Reported measurements

[measured] SiC (P63mc, 4H, donor, for P): defect level below the conduction band = 93 meV
[measured] GaAs (donor, Ga site, for C): defect level below the conduction band = 5.9 meV
[measured] SiC (P63mc, 6H, donor, k1 site, for N): defect level below the conduction band = 135 meV
[measured] GaP (isoelectronic trap, electron binding energy, ground state, for N-N pair, NN5 (310)): defect level below the conduction band = 11 meV